According to lab measurements, Fe2SiO4 (fayalite, olivine type) has a unit cell of a = 10.479 Å, b = 6.087 Å, c = 4.82 Å.

According to lab measurements, YBa2Cu3O7 (ceramic, nominal composition, oxygen content 7-delta) has a unit cell of a = 3.831 Å, b = 3.881 Å, c = 11.672 Å.